compound & method & linear thermal expansion coefficient [10⁻⁶/K] \\
\hline
Mo (nominal value, reference material for 293-2500 K) & experiment & 5 \\
Na (approximate value) & experiment & 70 \\
Pu (ε, 753 to 913 K) & experiment & 28 \\
Ir (fcc, 298 K) & experiment & 6 \\
ZrV2O7 (Pa-3, ceramic, cubic, mean, below and through superstructure transition, 298 to 390 K) & experiment & 34 \\
Cu0.9439Sn0.0561 (polycrystal, 10 wt% Sn, 293 to 573 K) & experiment & 18 \\
Os (P63/mmc, hcp, 293 K) & experiment & 4.7 \\
BeAl2O4 (chrysoberyl, Cr-doped (alexandrite), along c, 298 K) & experiment & 6.7 \\